Reported measurements

GeFe2O4 (Fd-3m, spinel) | measured | magnetic order antiferromagnetic
LaTiO3 (GdFeO3 type) | measured | magnetic order antiferromagnetic
BaMn2As2 | measured | magnetic order antiferromagnetic
Fe6(OH)10O2CO3(H2O)3 (green rust, x = 2/3) | measured | magnetic order ferrimagnetic